Laboratory data

By experiment, one obtains for MgNH4AsO4(H2O)6 a unit cell of a = 7.06 Å, b = 6.2 Å, c = 11.4 Å.

By experiment, one obtains for Bi2Te3 (R-3m, tetradymite type) a unit cell of a = 4.35 Å, c = 30.3 Å.